[experimental] Cr (solid at melting point, 2148 K): thermal conductivity = 45 W/(m K)
[experimental] (BiS)1.2(TiS2)2 (lattice part, in-plane, in the basal plane, 770 K): thermal conductivity = 0.3 W/(m K)
[experimental] Li (173 K): thermal conductivity = 98 W/(m K)
[experimental] LiB3O5 (Pna21): thermal conductivity = 3.5 W/(m K)
[experimental] Lu3Al5O12 (ceramic): thermal conductivity = 9.6 W/(m K)
[experimental] Se (along c, 373.2 K): thermal conductivity = 4.8 W/(m K)
[experimental] Cu (Fm-3m, 500 K): thermal conductivity = 388 W/(m K)
[experimental] Ni (200 K): thermal conductivity = 105 W/(m K)
[experimental] ZrH1.9 (ε, tetragonal, 300 to 700 K): thermal conductivity = 30 W/(m K)
[experimental] Se (hexagonal, along c, 300 K): thermal conductivity = 4.5 W/(m K)
[experimental] Ba(Mg0.3333Ta0.6667)O3 (perovskite, 1373 K): thermal conductivity = 2.5 W/(m K)
[experimental] BeAl2O4 (Pnma, alexandrite, lightly Cr-doped): thermal conductivity = 20 W/(m K)
[experimental] PbSe (lattice part, n-type, undoped sample, 300 K): thermal conductivity = 2 W/(m K)
[experimental] Sn (373 K): thermal conductivity = 63.81 W/(m K)
[experimental] WSi2 (ceramic, 1033 K): thermal conductivity = 36.3 W/(m K)
[experimental] Ti (99.0% pure, 1089 K): thermal conductivity = 21.5 W/(m K)